Measurements on Si (amorphous, hydrogen-free, approximate) yield an optical gap of 1.5 eV.
Measurements on C0.75H0.25 (amorphous, film, a-C:H, 89% sp3, Tauc extrapolation) yield an optical gap of 1.8 eV.
By experiment, one obtains for CuInS2 (I-42d, film, chalcopyrite, direct, nanocrystalline, 7.9 nm crystallites, grown at 140 C, UV-vis Tauc plot) an optical gap of 1.5 eV.
Measurements on BaTiO3 (tetragonal, E parallel to c, at absorption coefficient 5x10^3 cm^-1, optical absorption, along c, 298 K) yield an optical gap of 3.4 eV.
By experiment, one obtains for Ta2O5 (amorphous, film, Tauc-Lorentz gap, sputtered at 5 W/cm2, 0.3 Pa, O2 0.07, spectroscopic ellipsometry) an optical gap of 4.1 eV.
Measurements on BiOCl (powder, solvothermal powder) yield an optical gap of 3.1 eV.
Measurements on SbTeI (E parallel to c, along c) yield an optical gap of 1.2 eV.
By experiment, one obtains for AgIn5S8 (Pt-loaded photocatalyst) an optical gap of 1.8 eV.
Measurements on H0.68Ti1.83O4 (undoped protonated layered titanate, approximate, UV-vis absorption) yield an optical gap of 3.5 eV.
Measurements on ZnO (film, direct, mean of over 120 films, Tauc plot) yield an optical gap of 3.3 eV.
By experiment, one obtains for Fe2O3 (film, hematite, indirect, spray pyrolysis film, from IPCE edge near 620 nm, photocurrent action spectrum edge) an optical gap of 2.0 eV.
Measurements on ZnO (film, Eu-doped, as-grown, on quartz, direct, optical absorption, 298 K) yield an optical gap of 3.3 eV.
By experiment, one obtains for PbSe (approximate; linear fit extrapolated to 0 K, optical absorption, 0 K) an optical gap of 0.1 eV.
By experiment, one obtains for ZnO (P63mc, film, wurtzite, direct, annealed at 600 °C, Tauc plot and derivative) an optical gap of 3.2 eV.
Measurements on Ga2O3 (monoclinic, absorption edge, E parallel to b, polarized optical transmission, along b) yield an optical gap of 4.9 eV.
By experiment, one obtains for CaS (powder, lowest band-edge excitation peak, Mn-doped phosphor, photoluminescence excitation) an optical gap of 4.4 eV.
By experiment, one obtains for Cu2O (Pn-3m, cuprite, bulk material) an optical gap of 2.1 eV.
By experiment, one obtains for B0.16C0.23H0.61 (amorphous, film, anode-mounted plasma-deposited a-B:C:H, optical absorption) an optical gap of 3.6 eV.
Measurements on Cd2PbO4 (amorphous) yield an optical gap of 1.8 eV.
By experiment, one obtains for TiO2 (amorphous, film, indirect Tauc fit, sol-gel film annealed at 300 C, porous, Tauc plot) an optical gap of 3.5 eV.
By experiment, one obtains for ZnO (P63mc, film, wurtzite, direct, spin-coated sol-gel film annealed at 200 C, Tauc plot) an optical gap of 3.3 eV.
By experiment, one obtains for SrTiO3 an optical gap of 3.3 eV.
By experiment, one obtains for ZnO (film, direct transition, sputtered film on fused quartz, Tauc plot from transmittance) an optical gap of 3.3 eV.
Measurements on Gd2Ti2S2O5 yield an optical gap of 2.1 eV.